LiNbO3 (at 10600 nm, 298 K) was studied experimentally, and its refractive index equals 1.2.
As measured, Y2O3 (film, at 400 nm, polycrystalline film) is found to have a refractive index of 1.913.